Reported measurements

When SrF2 (cubic) is measured, the melting point is 1450 °C.
Researchers measured Co(NO)2Cl and found that its melting point is 101 °C.
When NbF5 is measured, the melting point is 79 °C.
Researchers measured Cr2N (P63/mmc, Fe2N type) and found that its melting point is 1661 °C.
When NO2F (solid, triple point) is measured, the melting point is -166 °C.
Researchers measured YB66 (congruent, approximate) and found that its melting point is 2100 °C.
When (NH4)2S5 (in sealed tube) is measured, the melting point is 95 °C.
Researchers measured HgF2 and found that its melting point is 645 °C.